Researchers measured CaO (Fm-3m, rock salt, 298 K) and found that its heat capacity is 43.28 J/(mol K).

Researchers measured Mg3Si4O10(OH)2 (talc, mean over 0 to 100 C, 273 to 373 K) and found that its heat capacity is 332 J/(mol K).

Researchers measured Cu (Fm-3m, fcc, 273 K) and found that its heat capacity is 24.1 J/(mol K).

When W (Im-3m, bcc, 293 K) is measured, the heat capacity is 24.7 J/(mol K).

When Pt (mean over range, 273 to 373 K) is measured, the heat capacity is 26.4 J/(mol K).

Researchers measured Ca2Mg5Si8O22(OH)2 (tremolite, 295.48 K) and found that its heat capacity is 653.5 J/(mol K).

When Yb (293 K) is measured, the heat capacity is 25.1 J/(mol K).

Researchers measured Fe (Im-3m, bcc, 298 K) and found that its heat capacity is 25.2 J/(mol K).

When Al(OH)3 (P21/c, gibbsite, 298 K) is measured, the heat capacity is 93.1 J/(mol K).

Researchers measured ZnCO3 (R-3c, smithsonite, 298 K) and found that its heat capacity is 80.1 J/(mol K).

When SrSO4 (celestite, 298 K) is measured, the heat capacity is 101.7 J/(mol K).

Researchers measured VBr3 (298.15 K) and found that its heat capacity is 101.7 J/(mol K).

Researchers measured Li2O (298 K) and found that its heat capacity is 53.48 J/(mol K).

Researchers measured BaTiO3 (300 K) and found that its heat capacity is 114 J/(mol K).

When Mg is measured, the heat capacity is 25.33 J/(mol K).

When Al (273 K) is measured, the heat capacity is 23.47 J/(mol K).